Values from experiment

composition	unit cell (measured)
NH4Br (γ, B25 type, 173 K)	a = 5.71 Å, c = 4.05 Å
CaMnSi2O6 (johannsenite, natural crystal, slightly Ca-deficient)	a = 9.98 Å, b = 9.16 Å, c = 5.29 Å
Au3Er3Sb4 (I-43d, Au3Y3Sb4 type)	a = 9.77 Å
CuSm3SnS7 (hexagonal)	a = 9.93 Å
HBO2 (P-43n, cubic, HBO2-I)	a = 8.87 Å
Cu6.861In2.691Sb (orthorhombic)	a = 5.18 Å, b = 7.42 Å, c = 8.57 Å
O (simple cubic)	a = 6.83 Å
Fe2O3 (γ, spinel)	a = 8.34 Å
(CsBr)3(H3O)(HBr2) (P63/m)	a = 10.65 Å, c = 7.08 Å
UAs (Fm-3m, NaCl type)	a = 5.77 Å
Mg7Si8O22(OH)2 (anthophyllite, 298 K)	a = 18.56 Å, b = 18.01 Å, c = 5.28 Å
Ca (P63/mmc, γ, hcp, 733 K)	a = 3.99 Å, c = 6.53 Å
Cr3P (I-4, Fe3P type)	a = 9.19 Å, c = 4.56 Å
CoGeTe (orthorhombic)	b = 6.23 Å
N3P3Cl4Br2	a = 14.27 Å, b = 13.02 Å, c = 6.34 Å
BaGeOS2 (orthorhombic)	c = 12.09 Å